## Sm2Co7B3 (P6/mmm, 298 K)
Experimental results
unit cell: c = 12.79 Å

## ScFe0.25Si1.75 (ZrSi2 type)
Experimental results
unit cell: a = 3.861 Å, b = 14.48 Å, c = 3.762 Å

## AlBeSiO4(OH) (euclase, monoclinic)
Experimental results
unit cell: a = 4.763 Å, b = 14.29 Å, c = 4.618 Å

## MnMoO4 (MnMoO4 II (high-pressure, monoclinic), quenched to ambient conditions)
Experimental results
unit cell: b = 5.75 Å

## YBa2Cu3O6 (tetragonal)
Experimental results
unit cell: a = 3.857 Å, c = 11.819 Å

## InFe1.75Si0.25O4 (R-3m, (1,1)-type)
Experimental results
unit cell: a = 3.303 Å, c = 26.26 Å

## NH4H2PO4 (orthorhombic, 143 K)
Experimental results
unit cell: a = 7.49 Å, b = 7.51 Å, c = 7.48 Å

## Nb2O5 (P (η), tetragonal)
Experimental results
unit cell: a = 3.896 Å, c = 25.43 Å

## Cu2Al (P63/mmc, A3, martensitic γ' phase)
Experimental results
unit cell: a = 2.6 Å, c = 4.22 Å

## In (I4/mmm, A6, 293 K)
Experimental results
unit cell: a = 3.251 Å, c = 4.947 Å

## Mg2Sn (antifluorite)
Experimental results
unit cell: a = 6.784 Å

## Ag2Al (P63/mmc, hcp)
Experimental results
unit cell: a = 2.858 Å, c = 4.607 Å